Experimental results

Researchers measured Cu2Pb2Si5O14(H2O)14 (at 589 nm, luddenite, greatest principal value) and found that its refractive index is 1.867.

When Sr(OH)2(H2O)8 (at 589 nm, along c, 298 K) is measured, the refractive index is 1.476.

Researchers measured BaF2 (at 588 nm) and found that its refractive index is 1.46.

When CaSO4 (at 589 nm, γ, in the basal plane) is measured, the refractive index is 1.505.

When ZnSe (mid-infrared) is measured, the refractive index is 2.4.

Researchers measured Na2Al2Si3O10(H2O)2 (at 589 nm, natrolite, least principal value) and found that its refractive index is 1.47.

Researchers measured (NH4)6Th(SO4)5(H2O)3 (middle principal value) and found that its refractive index is 1.508.

Researchers measured Al2O3 (R-3c, at 633 nm, α, along c) and found that its refractive index is 1.76.